Experimental results

composition, source, optical gap [eV]
"(Y2O3)0.15(HfO2)0.85 (cubic, approximate, d-state gap, ellipsometry and optical transmission)", lab-measured, 5.8
"B (amorphous, film, Tauc-type fit to eps2, non-direct transitions, deposited at 300 C, optical transmission, 298 K)", lab-measured, 0.71
"KTaO3 (Pm-3m, perovskite, cubic, absorption edge)", lab-measured, 3.75
"ZnO (P63mc, film, wurtzite, direct, doped 1 at.% Ta, sputtered at 150 C, optical absorption)", lab-measured, 3.32
"Bi2(Te0.92Se0.08)3 (film, 7.3e+19 carriers per cm³, n-type, not corrected for Burstein-Moss shift, FTIR transmission, 298 K)", lab-measured, 0.19
"In2O3 (Ia-3, cubic bixbyite)", lab-measured, 3.75
"CdS (optical absorption edge, 123 K)", lab-measured, 2.52
GeS2 (amorphous), lab-measured, 3.15
"Ge20Sn10Se67Sb3 (amorphous, film, Tauc plot)", lab-measured, 1.54
"CdS (film, direct, chemical bath deposited and annealed, UV-visible transmission)", lab-measured, 2.39
"CdS (film, hexagonal, direct, annealed 1 h in air at 200 C, transmittance)", lab-measured, 2.57
"NaBrO3 (P213, fundamental absorption, indirect transitions, optical absorption)", lab-measured, 4.85
"ZnO (film, chemical bath deposited, annealed at 400 °C, UV-Vis spectroscopy)", lab-measured, 3.23
"PbZr0.52Ti0.48O3 (powder, perovskite, annealed at 600 °C, 2 °C/min; ZrO2 impurity; fit 3.12-3.73 eV, diffuse reflectance Tauc plot)", lab-measured, 3.17
"ZnO (film, deposited at 200 C, annealed at 500 C, spectroscopic ellipsometry)", lab-measured, 3.2
"CdS (film, 8 at% Sn-doped, SILAR-grown)", lab-measured, 2.43
"GaAs0.05P0.93N0.02 (film, nominal composition, annealed, on GaP(001), reflection/transmission absorption edge)", lab-measured, 1.9
"BN (hexagonal, bulk)", lab-measured, 5.92
"CdS (powder, precipitated from aqueous solution)", lab-measured, 2.4
Ba0.5Sr0.5TiO3 (film), lab-measured, 3.96
"LaH3 (film, absorption edge, hydrogen-deficient trihydride (H slightly below 3))", lab-measured, 1.9
"Nb2O5 (film, anodic film crystallised under argon, photocurrent spectroscopy)", lab-measured, 3.15
HfO2 (approximate), lab-measured, 5.7
"ZnO (film, heavily Ga-doped, nanocrystalline, deposited at 0.86 Pa)", lab-measured, 3.48
"SbSBr (E parallel to c, along c, 298 K)", lab-measured, 2.2
"Si (amorphous, film, a-Si:H, hydrogenated, undoped, 10 kHz glow discharge)", lab-measured, 1.73
"BiNbO4 (Pnma, powder, orthorhombic, solid-state reaction, micrometre particles, diffuse reflectance)", lab-measured, 2.91
"ZnO (film, direct; SILAR film annealed at 450 C in 3.5 litre/min oxygen, UV-VIS absorbance Tauc plot, 298 K)", lab-measured, 3.23
"CdS (film, predominantly hexagonal, chemical bath deposited, as grown, Cd-rich with hydroxide, fine-grained, electrolyte photocurrent spectroscopy)", lab-measured, 2.39
"SnO2 (film, tetragonal, direct, photonically cured, UV-Vis Tauc plot)", lab-measured, 3.43
"GaN (film, absorption edge, approximate, optical transmission, 300 K)", lab-measured, 3.4
"In0.36Ga0.64N (P63mc, film, wurtzite, linear absorption edge intercept, grown at 910 C, composition from XRD, optical absorption)", lab-measured, 2.2